HoPt (298 K) | lab-measured | formation enthalpy -244 kJ/mol
MnF2 | lab-measured | formation enthalpy -850 kJ/mol
Sn (gray tin, 298 K) | lab-measured | formation enthalpy -2.1 kJ/mol
BeH2 (amorphous) | lab-measured | formation enthalpy -19 kJ/mol
Al2Si2O5(OH)4 (kaolinite, 298 K) | lab-measured | formation enthalpy -4120 kJ/mol
AgBr (298 K) | lab-measured | formation enthalpy -101 kJ/mol
CrF3 (298 K) | lab-measured | formation enthalpy -1110 kJ/mol
CsO2 (tetragonal) | lab-measured | formation enthalpy -278 kJ/mol
ZnSO4(H2O)7 (orthorhombic) | lab-measured | formation enthalpy -3080 kJ/mol
Cd3N2 (298 K) | lab-measured | formation enthalpy 158 kJ/mol
UO2Cl2 (Pnma, 298.15 K) | lab-measured | formation enthalpy -1240 kJ/mol
Ca10(PO4)6(OH)2 (apatite, 298.15 K) | lab-measured | formation enthalpy -13500 kJ/mol
Li2S (298 K) | lab-measured | formation enthalpy -441 kJ/mol
K2Se2O5 (polycrystal, 298.15 K) | lab-measured | formation enthalpy -1250 kJ/mol
La2(SO4)3(H2O)9 (hexagonal) | lab-measured | formation enthalpy -6660 kJ/mol
Bi2O3 (298 K) | lab-measured | formation enthalpy -571 kJ/mol
AuCl3(H2O)2 (298 K) | lab-measured | formation enthalpy -715 kJ/mol
CuO | lab-measured | formation enthalpy -158 kJ/mol
Be(OH)2 (P212121, β (ε-Zn(OH)2 type), 298.15 K) | lab-measured | formation enthalpy -906 kJ/mol
BaH2 (298 K) | lab-measured | formation enthalpy -172 kJ/mol
Sr(NO3)2(H2O)4 (298 K) | lab-measured | formation enthalpy -2150 kJ/mol
Sb4O6 (298 K) | lab-measured | formation enthalpy -1490 kJ/mol
NaClO3 (298 K) | lab-measured | formation enthalpy -359 kJ/mol
W18O49 (monoclinic) | lab-measured | formation enthalpy -13800 kJ/mol